Experimental results

compound	unit cell (lab-measured)
LiH (Fm-3m, rock-salt, deuteride, 7LiD isotopic composition, 83 K)	a = 4.048 Å
Sr (fcc, 298 K)	a = 6.085 Å